Reported measurements

| composition | elastic constant C33 [GPa], experimental |
|---|---|
| GaN (P63mc, wurtzite, bulk) | 398 |